CaMoO4 (I41/a, powder, scheelite, 298 to 1273 K) by measurement -> volume thermal expansion coefficient 50.6 10⁻⁶/K
BaSO4 (barite, 195 to 294 K) by measurement -> volume thermal expansion coefficient 75 10⁻⁶/K
Al2O3 (corundum, mean above 298 K, relative to 298 K volume) by measurement -> volume thermal expansion coefficient 25 10⁻⁶/K
BeO (P63mc, bromellite (wurtzite), 298 to 1183 K) by measurement -> volume thermal expansion coefficient 27 10⁻⁶/K
KClO3 (mean over range, 195 to 294 K) by measurement -> volume thermal expansion coefficient 220 10⁻⁶/K
Al4.5Si1.5O9.75 (Pbam, mullite, 1273 to 1873 K) by measurement -> volume thermal expansion coefficient 22.4 10⁻⁶/K
RbI (Fm-3m, rock salt, 298 K) by measurement -> volume thermal expansion coefficient 118.5 10⁻⁶/K
S (Fddd, alpha orthorhombic, 323 to 351 K) by measurement -> volume thermal expansion coefficient 259 10⁻⁶/K
SrCl2 (Fm-3m, fluorite, 300 K) by measurement -> volume thermal expansion coefficient 60.65 10⁻⁶/K
NaBrO3 (cubic, 298 K) by measurement -> volume thermal expansion coefficient 117.8 10⁻⁶/K
CaMgSi2O6 (diopside, 298 K) by measurement -> volume thermal expansion coefficient 31 10⁻⁶/K